The bandgap of Rb₄Pb(PSe₄)₂ is 2.22 eV. MnPS₃'s bandgap is around 3.0 eV.